Measured properties

When Ag5Te3 (P6/mmm, stützite, calculated from cell) is measured, the density is 8.18 g/cm³.

When Ba3.9Sm9.4Ti18O54 (Pnma, tungsten bronze type, superstructure, X-ray density) is measured, the density is 5.91 g/cm³.

When BaCr0.5U0.5O3 (perovskite, from unit-cell volume) is measured, the density is 7.681 g/cm³.

Researchers measured CeO2 (theoretical (fully dense)) and found that its density is 7.2 g/cm³.